formula	Néel temperature (measured) [K]
LaFeAsO (ZrCuSiAs type, coincident tetragonal-orthorhombic transition)	138